| compound | static permittivity, measured |
|---|---|
| Ba4Nd8.333ErTi18O54 (ceramic, at microwave frequencies) | 80 |
| GeS (along a, 298 K) | 25 |
| LiTaO3 (along c) | 42 |
| Ca0.85Nd0.1Mg0.1667Nb0.3333Ti0.5O3 (ceramic, at microwave frequency) | 54 |
| CaCO3 (aragonite, radio frequencies, natural mineral, along b) | 9.7 |
| KBr (powder, at 63 MHz, powder value converted to compact solid, 291 K) | 4.7 |
| KH2PO4 (at 0.98 GHz, along a, 298 K) | 42 |
| SiO2 (α-quartz, constant stress, rounded value) | 5 |
| ZnS (wurtzite, unclamped, in the basal plane) | 8.7 |
| LaAlO3 (film, epitaxial film, 298 K) | 25 |
| Pb0.5Ca0.5Cr0.5Nb0.5O3 (ceramic, perovskite, at microwave frequencies) | 43 |
| TeO2 (tetragonal, constant stress, in the basal plane) | 23 |
| NaNO2 (orthorhombic, clamped, along axis 2) | 5.2 |
| GaN (P63mc, wurtzite) | 9.9 |
| Pb3NiNb2O9 (cubic, small-signal, approximate, 298 K) | 1600 |
| La0.8Ti0.6Al0.4O3 (ceramic, at 6 GHz, sintered in oxygen) | 40 |